Experiments find that (Fe4B4)37Nd41 (P42/n) has a unit cell of a = 7.141 Å, c = 144.57 Å.